Measured properties

Researchers measured VC (298 K) and found that its Vickers hardness is 29.5 GPa.
Researchers measured MoSi2 (ceramic) and found that its Vickers hardness is 12 GPa.